Reported measurements

formula & method & melting point [°C] \\
\hline
TlI (β, cubic) & experiment & 440 \\
Sc & experiment & 1540 \\
NaPO3 (sodium hexametaphosphate) & experiment & 616 \\
H2 (solid) & experiment & -259.23 \\
P2O3 & experiment & 24 \\
AgPO3 (melts with decomposition) & experiment & 482 \\
Pd3As (incongruent (peritectic)) & experiment & 820 \\
Cr7C3 & experiment & 1780 \\